By experiment, one obtains for Y3Fe5O12 (cubic, 298 K) an elastic constant C11 of 268 GPa.
By experiment, one obtains for InSb (F-43m, zincblende, 300 K) an elastic constant C11 of 66.99 GPa.
Measurements on Cu0.9585Ga0.0415 yield an elastic constant C11 of 165.1 GPa.
Measurements on Ta (Im-3m, bcc, 300 K) yield an elastic constant C11 of 265 GPa.
Measurements on MgO yield an elastic constant C11 of 296.8 GPa.
By experiment, one obtains for InSb (600 K) an elastic constant C11 of 59.06 GPa.
By experiment, one obtains for MgO (cubic, 298 K) an elastic constant C11 of 289.2 GPa.
Measurements on MgO (Fm-3m, periclase, 293 K) yield an elastic constant C11 of 299.8 GPa.
By experiment, one obtains for KCl (800 K) an elastic constant C11 of 25.2 GPa.
Measurements on BaF2 (cubic, 293 K) yield an elastic constant C11 of 91.22 GPa.
Measurements on NaCl (cubic, adiabatic, 298 K) yield an elastic constant C11 of 49 GPa.
Measurements on CdS (P63mc, hexagonal, 298 K) yield an elastic constant C11 of 85.65 GPa.
By experiment, one obtains for Mg3Al2Si3O12 (Ia-3d, pyrope, adiabatic, 298 K) an elastic constant C11 of 296 GPa.
Measurements on MgAl2O4 (298 K) yield an elastic constant C11 of 279 GPa.
Measurements on Ag (fcc, adiabatic, 298 K) yield an elastic constant C11 of 122.2 GPa.
Measurements on Ba2Si2TiO8 (fresnoite, constant electric field, 298 K) yield an elastic constant C11 of 140 GPa.
By experiment, one obtains for KAlSi3O8 (microcline, 298 K) an elastic constant C11 of 66.4 GPa.
Measurements on KH2PO4 (293 K) yield an elastic constant C11 of 69.1 GPa.
Measurements on In (tetragonal) yield an elastic constant C11 of 45.2 GPa.
Measurements on Li (Im-3m, bcc, 78 K) yield an elastic constant C11 of 14.8 GPa.
By experiment, one obtains for Pb5(GeO4)(VO4)2 (hexagonal, 293 K) an elastic constant C11 of 71 GPa.
By experiment, one obtains for Re (P63/mmc, hcp) an elastic constant C11 of 616 GPa.
Measurements on LiF (cubic, 298 K) yield an elastic constant C11 of 111 GPa.
Measurements on Mg (hexagonal, adiabatic, 298 K) yield an elastic constant C11 of 59.2 GPa.
By experiment, one obtains for Ni an elastic constant C11 of 252 GPa.
Measurements on CaCO3 (R-3c, calcite) yield an elastic constant C11 of 138 GPa.
Measurements on Au (Fm-3m, fcc, 100 K) yield an elastic constant C11 of 199.4 GPa.
Measurements on V2O3 (273 K) yield an elastic constant C11 of 256 GPa.
By experiment, one obtains for SiO2 (α-quartz, constant electric field, 298 K) an elastic constant C11 of 86.79 GPa.
Measurements on Ni3Al (γ') yield an elastic constant C11 of 227 GPa.
By experiment, one obtains for GaAs an elastic constant C11 of 122.6 GPa.
Measurements on Au (Fm-3m, fcc, 300 K) yield an elastic constant C11 of 192.5 GPa.